The band gap of SmTe (0.63 eV) is narrower than that of (K₃I)SmB₁₂(GaS₄)₃ (2.35 eV). For Sm₂Ti₂O₇, Eg = 3.5 eV. The band gap in CsCdSmSe₃ amounts to 2.47 eV.